KAlSi3O8 (C2/m, orthoclase, natural Or94 grains, cylindrical diffusion model, for K, along ac plane, 873 to 1073 K) | experimental | activation energy of diffusion 68.2 kcal/mol